Band gap
- TiCo: 0 eV
- BaTi4O9: 3.7 eV
- TiAl: 0 eV
- K2Ti6O13: 3.5 eV